Laboratory data

- KF (film, absorption shoulder assigned to onset of band-to-band transitions, optical absorption): band gap (lab-measured) 10.9 eV
- AgGaS2: band gap (lab-measured) 2.73 eV
- ZnTe (F-43m, zincblende, direct, 300 K): band gap (lab-measured) 2.28 eV
- SrNbO2N (perovskite): band gap (lab-measured) 1.8 eV
- PbGeS3 (monoclinic): band gap (lab-measured) 2.4 eV
- WO3 (powder, monoclinic, sheet-like crystals with predominant {002} facets): band gap (lab-measured) 2.79 eV
- BaO: band gap (lab-measured) 4.0 eV
- Pb5Sb4S11 (boulangerite, mineral sample): band gap (lab-measured) 1.47 eV
- Cu1.8Se: band gap (lab-measured) 1.2 eV
- InP (rounded value): band gap (lab-measured) 1.4 eV
- CdSe (P63mc, wurtzite, direct): band gap (lab-measured) 1.71 eV
- ZnO (film, PLD film on (0001) sapphire): band gap (lab-measured) 3.28 eV
- LiNbO3 (periodically poled): band gap (lab-measured) 4.0 eV
- ZrS2: band gap (lab-measured) 1.82 eV
- SiC (P63mc, 4H, below 5 K): band gap (lab-measured) 3.29 eV
- CoPS (pyrite-type derivative, 298 K): band gap (lab-measured) 0.4 eV
- ZnGeN2 (direct): band gap (lab-measured) 3.4 eV
- Rb4Pb(PSe4)2 (orthorhombic): band gap (lab-measured) 2.22 eV
- AgSbO3: band gap (lab-measured) 2.58 eV
- LaOCuS (P4/nmm, ZrCuSiAs type): band gap (lab-measured) 3.1 eV
- BaTiO3: band gap (lab-measured) 3.3 eV
- SiC (one of several polytypes): band gap (lab-measured) 3.05 eV
- Pr0.5Sr0.5MnO3 (charge-ordered antiferromagnetic state, approximate, single particle tunnelling): band gap (lab-measured) 0.3 eV
- Ga0.04In0.96As (direct; n-type, n = 1-4e17 cm-3, optical absorption, 77 K): band gap (lab-measured) 0.43 eV